Values from experiment

formula & method & density [g/cm³] \\
\hline
CaAl2Si2O7(OH)2(H2O) (lawsonite, specific gravity of mineral) & experiment & 3.1 \\
C60 (fcc fullerite, pristine, unpolymerized) & experiment & 1.7 \\
AlTiNbMo (bcc) & experiment & 6.5 \\
Mn3B7O13Cl (Pca21, chambersite) & experiment & 3.5 \\
TiAl & experiment & 3.9 \\
K2CuCl4(H2O)2 (P42/mnm, tetragonal (H4_1)) & experiment & 2.4 \\
Cu2CdSnSe4 (I-42m, stannite, 298 K) & experiment & 5.8 \\
Be3Al2Si6O18 (P6/mcc, beryl (emerald), natural emerald, Chivor, Colombia) & experiment & 2.7 \\
VOF (P42/mnm, rutile, directly observed density) & experiment & 4.5 \\
(NH4)2Fe3(SO4)4(OH)3(H2O)3 (clairite) & experiment & 2.3 \\
Na4TiNb2Si4O17(Na3PO4)2 (vuonnemite, specific gravity) & experiment & 3.1 \\
Ca6Al2(SO4)3(OH)12(H2O)26 (ettringite) & experiment & 1.8 \\
Cu & experiment & 9 \\
Ca(BiO)2(CO3)2 (I4/mmm, beyerite, calculated from unit cell) & experiment & 6.6 \\
Al2SiO4F2 (topaz, pale pink gem, some OH for F) & experiment & 3.5 \\
CuSO4(H2O)5 (chalcanthite) & experiment & 2.3 \\